{"formula": "SiO (amorphous, at 165.3 nm)", "source": "experimental", "extinction coefficient": 0.7473}
{"formula": "Al2O3 (amorphous, at 103.3 nm)", "source": "experimental", "extinction coefficient": 1.17}
{"formula": "Si (film, at 632.8 nm, polycrystalline film, annealed at 1050 C)", "source": "experimental", "extinction coefficient": 0.035}
{"formula": "SiO2 (amorphous, at 9091 nm, vitreous silica, at 1100 cm-1, peak of k in Si-O-Si stretch band)", "source": "experimental", "extinction coefficient": 2.86}
{"formula": "KCl (at 59.32 nm)", "source": "experimental", "extinction coefficient": 0.53}
{"formula": "Cu (at 633 nm)", "source": "experimental", "extinction coefficient": 3.46}
{"formula": "Ag (at 653 nm)", "source": "experimental", "extinction coefficient": 4.15}
{"formula": "Ag (at 589 nm, bulk sample)", "source": "experimental", "extinction coefficient": 3.64}